Bi12TiO20 ($E_g$ = 3.1 eV) is a wide-gap material.

Si6O3H6's band gap is around 2.6 eV.